compound & method & exciton binding energy [meV] \\
\hline
KBr (Frenkel exciton) & experiment & 700 \\
ZnO (micrometre tower structures, Arrhenius fit, approximate) & experiment & 57 \\